Values from experiment

As measured, Ru (P63/mmc, hcp, 300 K) is found to have an elastic constant C66 of 187.5 GPa.
As measured, SiO2 (α-quartz, constant electric field, adiabatic, 300 K) is found to have an elastic constant C66 of 39.85 GPa.
As measured, FeSO4(H2O)7 (monoclinic, 298 K) is found to have an elastic constant C66 of 9.6 GPa.
YLiF4 was studied experimentally, and its elastic constant C66 equals 17.7 GPa.